Reported measurements

compound & method & Curie temperature [K] \\
\hline
Nd0.5Sr0.25Ca0.25MnO3 & experiment & 175 \\